{"formula": "CuSe (P63/mmc, α, klockmannite, directly measured density)", "source": "experimental", "density [g/cm³]": 6.03}
{"formula": "NaCrSi2O6 (C2/c, ureyite)", "source": "experimental", "density [g/cm³]": 3.6}
{"formula": "Na2Ti3O7 (298 K)", "source": "experimental", "density [g/cm³]": 3.425}
{"formula": "ThB6 (cubic)", "source": "experimental", "density [g/cm³]": 7.11}
{"formula": "MnCO3 (R-3c, rhodochrosite)", "source": "experimental", "density [g/cm³]": 3.6}
{"formula": "Fe0.717Al0.283 (16 wt% Al, quenched from 600 C)", "source": "experimental", "density [g/cm³]": 6.5}
{"formula": "PbO2 (P42/mnm, plattnerite)", "source": "experimental", "density [g/cm³]": 9.375}
{"formula": "YB2 (P6/mmm, AlB2 type, calculated from the unit cell)", "source": "experimental", "density [g/cm³]": 5.05}
{"formula": "CaHAsO4(H2O)2 (pharmacolite, monoclinic)", "source": "experimental", "density [g/cm³]": 2.68}
{"formula": "Ca5H2(AsO4)4(H2O)5 (vladimirite)", "source": "experimental", "density [g/cm³]": 3.15}
{"formula": "PbSO4 (II, 298 K)", "source": "experimental", "density [g/cm³]": 6.2866}
{"formula": "Nd6CoGe2S14 (hexagonal, calculated from X-ray cell)", "source": "experimental", "density [g/cm³]": 4.968}
{"formula": "PdF2 (tetragonal)", "source": "experimental", "density [g/cm³]": 5.8}
{"formula": "K2.4Ga2.4Si1.6S8 (tetragonal, X-ray density)", "source": "experimental", "density [g/cm³]": 2.558}
{"formula": "CaB3O4(OH)3(H2O) (P21/c, colemanite, calculated from X-ray cell)", "source": "experimental", "density [g/cm³]": 2.43}
{"formula": "Tl2LaCl5 (3% Ce-doped)", "source": "experimental", "density [g/cm³]": 5.17}
{"formula": "Zn3(AsO4)2(H2O)8 (C2/m, köttigite, measured specific gravity)", "source": "experimental", "density [g/cm³]": 3.33}
{"formula": "SiO2 (α-cristobalite, 298 K)", "source": "experimental", "density [g/cm³]": 2.3344}
{"formula": "AlPO4 (hexagonal, 298 K)", "source": "experimental", "density [g/cm³]": 2.59}
{"formula": "Fe0.884S (pyrrhotite, natural crystal, initial density of shock sample)", "source": "experimental", "density [g/cm³]": 4.612}
{"formula": "Ca2SiO4 (γ, 298 K)", "source": "experimental", "density [g/cm³]": 2.97}
{"formula": "Cu6Ag2Pb25Bi26S68 (neyite, calculated from X-ray cell)", "source": "experimental", "density [g/cm³]": 7.16}
{"formula": "U3Si (I4/mcm, body-centered tetragonal)", "source": "experimental", "density [g/cm³]": 15.58}
{"formula": "EuB6 (cubic)", "source": "experimental", "density [g/cm³]": 4.94}